compound	shear modulus (experimental) [GPa]
MgSiO3 (Pnma, perovskite, 298 K)	173
ReO3 (cubic, Hill average from single-crystal elastic constants, 354 K)	134
B6O (ceramic, with <1% B2O3, extrapolated to zero porosity, 298 K)	198
SiO2 (amorphous, glass, listed for glass transition range)	31
NaClO3 (cubic, Hill average of single-crystal constants, 298 K)	14
SrO (polycrystal, cubic, isotropic average from single-crystal data, 293 K)	59
Co	78
PbS (isotropic-solid value)	34
Al2O3 (ceramic, commercial AD-995 alumina, specific gravity 3.84, not fully dense)	152
SiO2 (amorphous, vitreous silica, 273 K)	31
Pt	55
Al (wire)	27
Y1.82Th0.09O2.91 (ceramic, single-phase Y2O3 + 9 mol% ThO2, under 1% porosity, 673 K)	64
Ag (polycrystal, fcc)	26
Rh	154
Mg2SiO4 (Fd-3m, spinel, Voigt-Reuss-Hill average, 298 K)	119